compound	unit cell (lab-measured)
Eu2SiO4 (β, orthorhombic Pnma)	a = 7.137 Å, b = 5.665 Å, c = 9.767 Å
Cu4FeGe2S7 (monoclinic)	a = 11.741 Å, b = 5.359 Å, c = 8.342 Å
TbB44Si2 (orthorhombic)	a = 16.651 Å, b = 17.661 Å, c = 9.5 Å
Hf2Ga3 (Al3Zr2 type)	a = 5.472 Å, b = 9.402 Å, c = 13.63 Å
V2C (hexagonal L'3)	a = 2.906 Å, c = 4.597 Å
BN (hexagonal)	a = 2.507 Å
Cr4C (Fm-3m, D8_4 (cubic chromium carbide, usually called Cr23C6))	a = 10.638 Å
Pb2O(CrO4) (lanarkite type)	a = 13.8 Å, b = 5.7 Å, c = 7.1 Å
LiMgBO3	a = 5.161 Å, b = 8.88 Å, c = 9.911 Å
Hg3O2SO4 (P3121)	a = 7.049 Å, c = 10.017 Å
LiNiVO4 (Fd-3m, powder, inverse spinel)	a = 8.221 Å
Fe4ScP2 (P42/mnm, Fe4ZrSi2 type)	a = 6.962 Å, c = 3.622 Å